{"formula": "Au (film, ultra-high vacuum)", "source": "lab-measured", "work function [eV]": 5.3}
{"formula": "CuO", "source": "lab-measured", "work function [eV]": 5.34}
{"formula": "CrSi2", "source": "lab-measured", "work function [eV]": 3.9}
{"formula": "SnO2 (film, F-doped, degenerate n-type)", "source": "lab-measured", "work function [eV]": 4.8}
{"formula": "LaB6 (effective Richardson work function)", "source": "lab-measured", "work function [eV]": 2.66}
{"formula": "TiO2 ((441) face, polished and annealed)", "source": "lab-measured", "work function [eV]": 4.6}
{"formula": "Mg", "source": "lab-measured", "work function [eV]": 3.4}
{"formula": "Y (thermal work function)", "source": "lab-measured", "work function [eV]": 3.07}
{"formula": "Dy2O3 (apparent (Richardson) work function)", "source": "lab-measured", "work function [eV]": 2.28}
{"formula": "Ta ((100) face)", "source": "lab-measured", "work function [eV]": 4.15}
{"formula": "W (polycrystal, average for polycrystalline surface)", "source": "lab-measured", "work function [eV]": 4.5}
{"formula": "HfO2 (apparent (Richardson) work function, above 1500 K)", "source": "lab-measured", "work function [eV]": 2.82}
{"formula": "Cu3Ge (film, ε1 (orthorhombic), epitaxial on c-plane sapphire, twinned, average over surface)", "source": "lab-measured", "work function [eV]": 4.47}
{"formula": "W ((113) face, 298 K)", "source": "lab-measured", "work function [eV]": 4.54}
{"formula": "EuSe (Fm-3m)", "source": "lab-measured", "work function [eV]": 4}
{"formula": "W (polycrystal, 2300 to 2800 K)", "source": "lab-measured", "work function [eV]": 4.61}